Values from experiment

Ti (at T about half the Debye temperature, calorimetric) by measurement -> Debye temperature 355 K
Tl (calorimetric, 23 to 301 K) by measurement -> Debye temperature 96 K
NaI by measurement -> Debye temperature 140 K
LaPt4Ge12 by measurement -> Debye temperature 209 K